Measured properties

According to lab measurements, Bi2Sr2CuO6 (2201, monoclinic A2/a, some Ca on Sr site) has a unit cell of a = 5.4 Å, b = 5.4 Å, c = 24.3 Å.

According to lab measurements, Nb2Be17 (R-3m, Th2Zn17 type) has a unit cell of a = 7.409 Å, c = 10.84 Å.

In the laboratory, EuBe13 (Fm-3c, NaZn13 type) shows a unit cell of a = 10.288 Å.

According to lab measurements, IrGe (B31) has a unit cell of a = 6.27 Å, b = 5.6 Å, c = 3.48 Å.

In the laboratory, Sr2SnS4 (orthorhombic, alternative orthorhombic cell) shows a unit cell of a = 15.9 Å, b = 8.3 Å, c = 11.62 Å.

In the laboratory, Rb2FeF5 (Rb2CrF5 type) shows a unit cell of a = 7.53 Å, b = 5.78 Å, c = 11.985 Å.

In the laboratory, PrPO4(H2O)0.5 (P6222, hexagonal) shows a unit cell of a = 7 Å, c = 6.43 Å.

According to lab measurements, Sn2Rh (I4/mcm, CuAl2 type) has a unit cell of a = 6.411 Å, c = 5.654 Å.

According to lab measurements, UO3 (powder, β) has a unit cell of a = 10.34 Å, b = 14.33 Å, c = 3.91 Å.

In the laboratory, Ti6Sb5 (orthorhombic) shows a unit cell of a = 14.55 Å, b = 16.34 Å, c = 5.31 Å.

According to lab measurements, Na2Ca2(CO3)3 (shortite) has a unit cell of a = 7.11 Å, b = 10.99 Å, c = 4.99 Å.

In the laboratory, KIO3 (cubic) shows a unit cell of a = 4.469 Å.

In the laboratory, Tl (P63/mmc, hcp, 298 K) shows a unit cell of a = 3.46 Å, c = 5.52 Å.

According to lab measurements, BeO (P63mc, bromellite) has a unit cell of a = 2.693 Å, c = 4.395 Å.

According to lab measurements, Nb0.495N0.505 (Fm-3m, film, B1 (NaCl type)) has a unit cell of a = 4.389 Å.

According to lab measurements, Cs2NaTbBr6 (Fm-3m, elpasolite (cubic K2NaAlF6 type)) has a unit cell of a = 11.334 Å.

In the laboratory, KSc(SO4)2 (powder, monoclinic, KFe(SO4)2 type) shows a unit cell of a = 8.491 Å, b = 5.26 Å, c = 7.972 Å.

In the laboratory, Zr5Pb3 (P63/mcm, Mn5Si3 type) shows a unit cell of a = 8.53 Å.

According to lab measurements, MgYSi2O5N (diopside type pyroxene) has a unit cell of a = 9.737 Å, b = 8.75 Å, c = 5.313 Å.

In the laboratory, Mg2Gd8Si6O26 (apatite) shows a unit cell of a = 9.33 Å, c = 6.75 Å.

According to lab measurements, Ce3Ru4Al12 (P63/mmc, Gd3Ru4Al12 type) has a unit cell of a = 8.87 Å, c = 9.554 Å.

According to lab measurements, EuBa2Cu3O7 (polycrystal, oxygen-deficient O(7-delta), 80 K) has a unit cell of a = 3.84 Å, b = 3.898 Å, c = 11.692 Å.

In the laboratory, Ag2S (acanthite (beta), P21/n setting) shows a unit cell of a = 4.23 Å, b = 6.91 Å, c = 7.87 Å.

In the laboratory, Ca2SiO4 (powder, β (larnite), 298 K) shows a unit cell of a = 5.507 Å, b = 6.748 Å, c = 9.303 Å.